Values from experiment

- Y (empirical, from tunnelling, Tc and specific heat): electron–phonon coupling constant (lab-measured) 0.26
- Sb2Te3 ((111) face, surface value, from Debye-Waller temperature dependence): electron–phonon coupling constant (lab-measured) 0.08
- Sn (empirical value): electron–phonon coupling constant (lab-measured) 0.72
- Sn (recommended thermodynamic lambda): electron–phonon coupling constant (lab-measured) 0.72
- Mo0.95Re0.05 (Im-3m, bcc, McMillan): electron–phonon coupling constant (lab-measured) 0.45
- Bi2Se3 ((111) face, surface value, from Debye-Waller temperature dependence): electron–phonon coupling constant (lab-measured) 0.23
- Pb (film, tunnelling, 1.17 K): electron–phonon coupling constant (lab-measured) 1.55
- W (film, from relaxation rate using literature mean-square phonon frequency, 298 K): electron–phonon coupling constant (lab-measured) 0.26
- Mo0.7Re0.3 (Im-3m, bcc, McMillan): electron–phonon coupling constant (lab-measured) 0.76
- Cd (hcp): electron–phonon coupling constant (lab-measured) 0.38
- Zr0.93Rh0.07 (bcc, McMillan): electron–phonon coupling constant (lab-measured) 0.8
- V3Si: electron–phonon coupling constant (lab-measured) 1.12
- Na0.31CoO2(H2O)1.3 (polycrystal): electron–phonon coupling constant (lab-measured) 0.57
- La2C3: electron–phonon coupling constant (lab-measured) 1.4
- LiTi2O4 (spinel, from measured Tc and Debye temperature with mu* = 0.13, McMillan): electron–phonon coupling constant (lab-measured) 0.68
- Ru (from Tc with mu* = 0.13, McMillan): electron–phonon coupling constant (lab-measured) 0.41
- Cr: electron–phonon coupling constant (lab-measured) 0.13
- Ag (point-contact (transport-like) lambda, free-electron model): electron–phonon coupling constant (lab-measured) 0.1
- Bi (amorphous): electron–phonon coupling constant (lab-measured) 2.2
- Bi2Sr2CaCu2O8 (approximate value, tunnelling): electron–phonon coupling constant (lab-measured) 3.5
- Mg70Zn30 (amorphous, metallic glass): electron–phonon coupling constant (lab-measured) 0.3
- Pb (tunnelling): electron–phonon coupling constant (lab-measured) 1.55
- La (P63/mmc, dhcp, from Tc and Debye temperature with mu* = 0.17, McMillan): electron–phonon coupling constant (lab-measured) 0.94
- Zn: electron–phonon coupling constant (lab-measured) 0.37